Measured properties

As measured, Tm (P63/mmc, hcp, in the basal plane, 298 K) is found to have a resistivity of 88 μΩ cm.